{"formula": "Pr", "source": "experimental", "longitudinal speed of sound [km/s]": 2.7}
{"formula": "Ru (hexagonal, along c, 293 K)", "source": "experimental", "longitudinal speed of sound [km/s]": 7.28}
{"formula": "Mo (along [110], 293 K)", "source": "experimental", "longitudinal speed of sound [km/s]": 6.48}
{"formula": "NaCl (halite, isotropic polycrystal average)", "source": "experimental", "longitudinal speed of sound [km/s]": 4.55}